Measured properties

composition & method & unit cell \\
\hline
GdBa2Cu3O6.52 (tetragonal) & experiment & a = 3.877 Å, c = 11.81 Å \\
FeZr(PO4)2(H2O)4 (mahlmoodite) & experiment & a = 9.12 Å, b = 5.42 Å, c = 19.17 Å \\